Reported measurements

[lab-measured] Pb21Cu20Cl42(OH)40(H2O)6 (cumengeite): density = 4.67 g/cm³
[lab-measured] BeO: density = 2.97 g/cm³
[lab-measured] LaCl3 (doped scintillator): density = 3.79 g/cm³
[lab-measured] CoAs3 (skutterudite): density = 6.8 g/cm³
[lab-measured] GeFe2O4 (Fd-3m, spinel, X-ray density, natural brunogeierite): density = 5.51 g/cm³
[lab-measured] ZnSO4(H2O)7 (goslarite): density = 1.97 g/cm³
[lab-measured] CuDy3SnS7 (hexagonal): density = 5.9 g/cm³
[lab-measured] CeBr3 (P63/m): density = 5.18 g/cm³
[lab-measured] CaAl2Si2O8 (anorthite, 298 K): density = 2.765 g/cm³
[lab-measured] ZrBe13 (cubic): density = 2.72 g/cm³
[lab-measured] Te (crystalline, specific gravity relative to water, 293 K): density = 6.24 g/cm³
[lab-measured] In2Se: density = 6.17 g/cm³
[lab-measured] UO2 (theoretical (pore-free) density): density = 10.96 g/cm³
[lab-measured] ScP (Fm-3m, powder, NaCl type): density = 3.365 g/cm³
[lab-measured] Nd4S7: density = 5.32 g/cm³
[lab-measured] HgNO3(H2O)2: density = 4.78 g/cm³